By experiment, one obtains for MgO (in N2) a melting point of 2820 °C.
By experiment, one obtains for TiC a melting point of 3060 °C.
Measurements on LiSrAlF6 (P-31c, colquiriite, Cr3+-doped) yield a melting point of 766 °C.
By experiment, one obtains for ZnCl2(H2O)1.5 a melting point of 26 °C.
By experiment, one obtains for Mg (hexagonal) a melting point of 649 °C.
Measurements on KCdI3 yield a melting point of 270 °C.
By experiment, one obtains for Y3Sc2Ga3O12 (Ia-3d, garnet) a melting point of 1880 °C.
Measurements on NdS yield a melting point of 2200 °C.
Measurements on PtTe2 (approximate) yield a melting point of 1250 °C.
By experiment, one obtains for W (cubic) a melting point of 3370 °C.
By experiment, one obtains for Ga3Te3Cl (congruent) a melting point of 718 °C.
By experiment, one obtains for Ta3B2 (tetragonal) a melting point of 2120 °C.
By experiment, one obtains for Mg3Nb2O8 (approximate) a melting point of 1540 °C.
By experiment, one obtains for Na2SO4(H2O)10 (Glauber's salt, incongruent) a melting point of 32 °C.
By experiment, one obtains for KClO3 a melting point of 370 °C.
By experiment, one obtains for LiBO2 a melting point of 845 °C.
Measurements on PtSn yield a melting point of 1300 °C.
Measurements on LiNO3 yield a melting point of 252 °C.
By experiment, one obtains for Ag (99.9+% purity) a melting point of 960 °C.
By experiment, one obtains for ThB2C (congruent) a melting point of 2040 °C.
Measurements on PdIn (Pm-3m, CsCl type) yield a melting point of 1280 °C.
Measurements on SbBr3 (orthorhombic) yield a melting point of 95 °C.
Measurements on Ca3MgSi2O8 yield a melting point of 1580 °C.
By experiment, one obtains for NH4Al(SO4)2(H2O)12 a melting point of 93 °C.